Re (P63/mmc, hcp) by measurement -> Young's modulus 466 GPa
Si3N4 (ceramic, sintered body) by measurement -> Young's modulus 330 GPa
SiC (ceramic, hot-isostatic-pressed, >99.5% SiC, zero porosity) by measurement -> Young's modulus 450 GPa
Be (continuous filament) by measurement -> Young's modulus 303 GPa